{"formula": "CuCl (298.15 K)", "source": "experimental", "heat capacity [J/(mol K)]": 52.53}
{"formula": "Ho2O3 (300 K)", "source": "experimental", "heat capacity [J/(mol K)]": 106.9}
{"formula": "In (298 K)", "source": "experimental", "heat capacity [J/(mol K)]": 26.7}
{"formula": "Sr (298 K)", "source": "experimental", "heat capacity [J/(mol K)]": 25.1}